Measured properties

NbN0.75 (tetragonal, 42.9 at.% N, 300 K) | measured | density 8.32 g/cm³
CoAs3 (Im-3, skutterudite, from specific gravity) | measured | density 6.5 g/cm³
Al6Mn (Cmcm, X-ray density) | measured | density 3.31 g/cm³
NiSbS (ullmannite, specific gravity of mineral) | measured | density 6.65 g/cm³
NiAs (P63/mmc, niccolite) | measured | density 7.79 g/cm³
K4Fe(CN)6(H2O)3 | measured | density 1.88 g/cm³
Pb7Sb8S19 (heteromorphite, printed as specific gravity) | measured | density 5.73 g/cm³
BeAl2O4 (Pnma, chrysoberyl, approximate average specific gravity of gem material) | measured | density 3.71 g/cm³